PdSn2
Forbidden gap: 0 eV

SnO
Forbidden gap: 0.7 eV